Experimental results

Experiment gives CdTe (film, cubic, electrodeposited at 60 C, annealed at 150 C, UV-Vis Tauc plot) an optical gap of 1.52 eV.
Experiments find that ZnO (film, undoped, thermal ALD at 200 °C, Tauc plot) has an optical gap of 3.28 eV.
Experiment gives AlN (P63mc, wurtzite, absorption edge kink, E perpendicular to c, possibly excitonic, optical absorption, in the basal plane, 298 K) an optical gap of 5.88 eV.
Experiment gives LiCl (optical, 300 K) an optical gap of 10.0 eV.
Experiment gives Fe2O3 (film, α, indirect Tauc plot, annealed coating on TiO2 nanorods, UV/Vis Tauc plot) an optical gap of 2.09 eV.
Experiments find that CdS (film, hexagonal, electrodeposited, after annealing, optical spectra) has an optical gap of 2.42 eV.
Experiments find that Sm2O3 has an optical gap of 5.0 eV.
Experiments find that ZnSe (optical, 300 K) has an optical gap of 2.6 eV.
Experiments find that ZnO (film, direct, 2% Al-doped, grown in O2, vacuum annealed, Tauc plot) has an optical gap of 3.3 eV.
Experiment gives Si (amorphous, film, hydrogenated a-Si:H, approximate) an optical gap of 1.8 eV.
Experiments find that Cu2ZnSiS4 (unpolarized light, optical absorption, 300 K) has an optical gap of 3.25 eV.
Experiments find that ZnO (P63mc, powder, wurtzite, direct, hydrothermal rods 0.12-0.65 um wide, diffuse reflectance Tauc plot) has an optical gap of 3.08 eV.
Experiment gives ZnO (film, direct transition, Tauc plot) an optical gap of 3.26 eV.
Experiments find that GaAs (band edge absorption, 77 K) has an optical gap of 1.51 eV.
Experiment gives GeS2 (amorphous, film, obliquely deposited, annealed at 200 C, fit exponent n = 0.44, optical absorption) an optical gap of 2.43 eV.
Experiments find that LaMnO3 (Pnma, orthorhombic perovskite, approximate) has an optical gap of 1.1 eV.